Measured properties

formula & method & electron mobility [cm²/(V s)] \\
\hline
GaN (film, 1e+19 carriers per cm³, approximate; n-type, undoped epitaxial film on sapphire, 6 um thick) & experiment & 60 \\
In0.53Ga0.47As (highest reported, 298 K) & experiment & 13800 \\
GaP (peak value, 70 K) & experiment & 3100 \\
GaAs (film, 3.3e+16 carriers per cm³, n-type, Ge-doped, partly compensated, MBE at 500 C, Hall, 300 K) & experiment & 4650 \\